- Ca2Fe(CN)6(H2O)12 (at 589 nm, triclinic, greatest principal value): refractive index (experimental) 1.596